Laboratory data

Measurements on In2O3 (α, 298 K) yield a standard entropy of 107.95 J/(mol K).
By experiment, one obtains for Mg(NO3)2 (298 K) a standard entropy of 164 J/(mol K).
Measurements on KCN (cubic) yield a standard entropy of 128 J/(mol K).
Measurements on C (P63/mmc, graphite, 298.15 K) yield a standard entropy of 5.7 J/(mol K).
By experiment, one obtains for LiAlSiO4 (eucryptite, 298 K) a standard entropy of 103.7 J/(mol K).
By experiment, one obtains for Rb (Im-3m, bcc, 298 K) a standard entropy of 76.6 J/(mol K).
By experiment, one obtains for AgCl (chlorargyrite, 298.15 K) a standard entropy of 96.2 J/(mol K).
By experiment, one obtains for Na2CO3 (298 K) a standard entropy of 136.1 J/(mol K).
By experiment, one obtains for Ag2S (α-orthorhombic, 298 K) a standard entropy of 144.01 J/(mol K).
By experiment, one obtains for SeO3 (298.15 K) a standard entropy of 91.74 J/(mol K).
Measurements on Pd4Se (298.15 K) yield a standard entropy of 200.1 J/(mol K).
Measurements on HgS (metacinnabar, 298 K) yield a standard entropy of 88.3 J/(mol K).
Measurements on CaTiSiO5 (titanite, 298.15 K) yield a standard entropy of 129.2 J/(mol K).
Measurements on BiTaO4 (298.15 K) yield a standard entropy of 149.1 J/(mol K).
Measurements on Y (P63/mmc, α, 298 K) yield a standard entropy of 44.788 J/(mol K).
By experiment, one obtains for CuS (298 K) a standard entropy of 66.5 J/(mol K).
Measurements on Pr (298 K) yield a standard entropy of 73.22 J/(mol K).
Measurements on Mn2O3 (cubic, 298 K) yield a standard entropy of 110 J/(mol K).
By experiment, one obtains for SrWO4 (298 K) a standard entropy of 134 J/(mol K).
By experiment, one obtains for MgAl2O4 (spinel, 298 K) a standard entropy of 80.5 J/(mol K).
Measurements on KAlSi3O8 (microcline, triclinic, 298 K) yield a standard entropy of 214.2 J/(mol K).
Measurements on Li2Si2O5 (orthorhombic, 298 K) yield a standard entropy of 126 J/(mol K).
Measurements on NH4SCN (298.15 K) yield a standard entropy of 140.2 J/(mol K).
Measurements on Ca4Al2(CO3)0.5(OH)13(H2O)5.5 (298 K) yield a standard entropy of 713 J/(mol K).